{"formula": "NaTiP2O7 (α)", "source": "measured", "monoclinic angle β [°]": 116.54}
{"formula": "ZnK2(PO3)4", "source": "measured", "monoclinic angle β [°]": 102.37}
{"formula": "UO2SeO4(H2O)4", "source": "measured", "monoclinic angle β [°]": 119.95}
{"formula": "CdBi2S4 (monoclinic)", "source": "measured", "monoclinic angle β [°]": 116.5}